PbNb3 (Pm-3n, A15, synthesised at high pressure) by measurement -> superconducting temperature 9.6 K
YBa2Cu2.91Fe0.09O6.92 (tetragonal 1-2-3, onset) by measurement -> superconducting temperature 76 K
Sr0.17Bi2Se3 (nominal composition, furnace-cooled from 650 C) by measurement -> superconducting temperature 3 K
Ti0.615V0.385 by measurement -> superconducting temperature 7.07 K